Laboratory data

CuSO4(H2O)5 (visible light, greatest principal value) by measurement -> refractive index 1.552
Ag (at 226 nm) by measurement -> refractive index 1.406
Lu2SiO5 by measurement -> refractive index 1.82
KAl2(AlSi3O10)(OH)2 (C2/c, at 589 nm, muscovite, greatest principal value) by measurement -> refractive index 1.6
SiO2 (P42/mnm, stishovite, single value) by measurement -> refractive index 1.81
Fe(UO2)2(PO4)2(H2O)8 (at 589 nm, bassetite, middle principal value) by measurement -> refractive index 1.61
Si (mid-infrared, 3-5 um band) by measurement -> refractive index 3.4253
KTaO3 (at 632.8 nm, perovskite, 2 to 77 K) by measurement -> refractive index 2.24
TiO2 by measurement -> refractive index 2.584
AlF(OH)2 (P21/c, at 589 nm, zharchikhite, middle principal value) by measurement -> refractive index 1.552
GaAs (at 1550 nm, 298 K) by measurement -> refractive index 3.375
ZnSe (at 1150 nm, 293 K) by measurement -> refractive index 2.471
MgCO3(H2O)5 (at 589 nm, lansfordite, middle principal value) by measurement -> refractive index 1.469
SiO2 (C2/c, at 589 nm, coesite, greatest principal value) by measurement -> refractive index 1.604
Os (at 632.8 nm) by measurement -> refractive index 3.9
LiNbO3 (at 589 nm, along c) by measurement -> refractive index 2.23
Ca4Al2(OH)14(H2O)6 (at 589 nm, hydrocalumite, least principal value) by measurement -> refractive index 1.535
K2Ge4O9 (at 589 nm, middle principal value) by measurement -> refractive index 1.7273
Y2.93Pb0.07Fe5O12 (film, epitaxial on GGG) by measurement -> refractive index 2.22
B(OH)3 (at 589 nm, sassolite, middle principal value) by measurement -> refractive index 1.456
S (at 589 nm, native sulfur, biaxial, least principal value) by measurement -> refractive index 1.95
Fe (at 10600 nm, 298 K) by measurement -> refractive index 7.6
Na2Co(SCN)4(H2O)8 (P42/n, at 589 nm, julienite, in the basal plane) by measurement -> refractive index 1.556
GeO2 (amorphous, at 10600 nm) by measurement -> refractive index 0.6
ZnGeP2 (I-42d, at 640 nm, in the basal plane) by measurement -> refractive index 3.5052
BaTiO3 (cubic, visible light, 413 K) by measurement -> refractive index 2.415
CdGeAs2 (zero-frequency limit, electronic part only, 298 K) by measurement -> refractive index 3.4
Rh (at 563.18 nm) by measurement -> refractive index 2
Cs2S2O6 (at 589 nm, in the basal plane) by measurement -> refractive index 1.523
C (at 589.3 nm, diamond, relative to air, 293 K) by measurement -> refractive index 2.4173
CaMgSi2O6 (diopside, yellow light, least principal value) by measurement -> refractive index 1.6727
Na4Al3Si3O12Cl (at 589 nm, sodalite) by measurement -> refractive index 1.487